Reported measurements

By experiment, one obtains for Si3N4 (whisker, along its axis, 298 K) a Young's modulus of 379 GPa.
Measurements on ZrO2 (1473 K) yield a Young's modulus of 152 GPa.
Measurements on Bi2Te2.7Se0.3 (polycrystal, ball-milled and hot-pressed) yield a Young's modulus of 38.8 GPa.
By experiment, one obtains for Si3N4 (hexagonal) a Young's modulus of 310 GPa.
Measurements on Pd77.5Cu6Si16.5 (amorphous, melt-spun wire, 100-160 um diameter) yield a Young's modulus of 90 GPa.
By experiment, one obtains for Ca5(PO4)3(OH) (ceramic, hydroxyapatite, spark plasma sintered, 298 K) a Young's modulus of 121 GPa.
Measurements on Al2O3 (polycrystal, 298 K) yield a Young's modulus of 402 GPa.
Measurements on Be2C (1373 K) yield a Young's modulus of 206.43 GPa.
By experiment, one obtains for Ni (polycrystal, 10 um grain size) a Young's modulus of 207 GPa.
Measurements on Mg85Y10Cu5 (amorphous, melt-spun metallic glass) yield a Young's modulus of 44 GPa.
Measurements on TiC (film, approximate, sputtered coating) yield a Young's modulus of 500 GPa.
By experiment, one obtains for SiO2 (amorphous, fused silica, fibre or wire, along its axis) a Young's modulus of 68.9 GPa.